By experiment, one obtains for LiNbO3 (R3c, stoichiometric) a ferroelectric Curie temperature of 1190 °C.

Measurements on LiNbO3 (lithium niobate type, approximate; depends strongly on Li stoichiometry) yield a ferroelectric Curie temperature of 1200 °C.

By experiment, one obtains for KNbO3 a ferroelectric Curie temperature of 426 °C.

Measurements on Pb0.93La0.07(Zr0.65Ti0.35)0.9825O3 (film, polycrystalline sputtered film, nominal target composition 7/65/35) yield a ferroelectric Curie temperature of 170 °C.

By experiment, one obtains for Bi3Ti1.5W0.5O9 (direct transition from A2_1am to I4/mmm) a ferroelectric Curie temperature of 735 °C.

Measurements on BaTiO3 (ceramic, [001]-textured ceramic) yield a ferroelectric Curie temperature of 132 °C.

By experiment, one obtains for Pb0.94Sr0.06Ti0.47Zr0.53O3 (ceramic) a ferroelectric Curie temperature of 328 °C.

Measurements on (K0.5Na0.5)0.98Li0.02NbO3 yield a ferroelectric Curie temperature of 430 °C.

Measurements on Ba0.9Bi4.07Ti4O15 (ceramic) yield a ferroelectric Curie temperature of 440 °C.

By experiment, one obtains for LiTaO3 a ferroelectric Curie temperature of 720 °C.

By experiment, one obtains for Pb0.99Ca0.006Nb1.98Ti0.01O5.986 (ceramic, orthorhombic tungsten bronze, doped with 0.3 wt% CeO2) a ferroelectric Curie temperature of 550 °C.

By experiment, one obtains for Na0.485K0.485Li0.03Nb0.8Ta0.2O3 (ceramic) a ferroelectric Curie temperature of 310 °C.

By experiment, one obtains for PbZr0.52Ti0.48O3 (film, polycrystalline sputtered film, nominal target composition) a ferroelectric Curie temperature of 325 °C.

Measurements on Bi0.73Ba0.27Fe0.69Zn0.02Ti0.29O3 (ceramic, perovskite, Mn-doped) yield a ferroelectric Curie temperature of 510 °C.

Measurements on Bi0.34Pb0.66Sc0.34Ti0.66O3 (film, perovskite, sol-gel film on Pt/Ti/SiO2/Si) yield a ferroelectric Curie temperature of 435 °C.

Measurements on Ba0.68Sr0.32TiO3 (approximate value) yield a ferroelectric Curie temperature of 5 °C.

By experiment, one obtains for K0.5Na0.5NbO3 (ceramic, approximate) a ferroelectric Curie temperature of 420 °C.

Measurements on (PbSc0.5Ta0.5O3)0.55(PbTiO3)0.45 (approximate, morphotropic phase boundary composition) yield a ferroelectric Curie temperature of 205 °C.

By experiment, one obtains for BaTiO3 (approximate, tetragonal-cubic transition) a ferroelectric Curie temperature of 120 °C.

Measurements on Pb(Sc0.5Ta0.5)0.55Ti0.45O3 (ceramic, perovskite) yield a ferroelectric Curie temperature of 205 °C.

Measurements on CaBi2Ta2O9 (ceramic) yield a ferroelectric Curie temperature of 923 °C.

By experiment, one obtains for KNbO3 (tetragonal-cubic transition) a ferroelectric Curie temperature of 435 °C.

By experiment, one obtains for Sr0.85Bi2.1Ta2O9 (polar A21am to nonpolar Amam transition) a ferroelectric Curie temperature of 375 °C.

By experiment, one obtains for PbZr0.65Ti0.35O3 (ceramic) a ferroelectric Curie temperature of 365 °C.

Measurements on Sr0.48Ba0.52Nb2O6 yield a ferroelectric Curie temperature of 115 °C.

Measurements on LiNbO3 (congruent composition, doped with 540 wt ppm Fe) yield a ferroelectric Curie temperature of 1137 °C.

Measurements on NaNO2 (Imm2, ferroelectric, upper limit of ferroelectric phase, incommensurate phase above) yield a ferroelectric Curie temperature of 163 °C.

Measurements on Bi3TiNbO9 (Cmc21, approximate) yield a ferroelectric Curie temperature of 930 °C.

Measurements on BaTiO3 (tetragonal perovskite, approximate, tetragonal to cubic) yield a ferroelectric Curie temperature of 120 °C.

Measurements on BaTiO3 (anomalous crystals grown at 850 C, annealed at 1100 C) yield a ferroelectric Curie temperature of 80 °C.

By experiment, one obtains for LiNbO3 (R3c, lithium niobate type) a ferroelectric Curie temperature of 1210 °C.

By experiment, one obtains for BaTiO3 (ceramic, no yttrium; sintered with small TiO2 and SiO2 additions) a ferroelectric Curie temperature of 135 °C.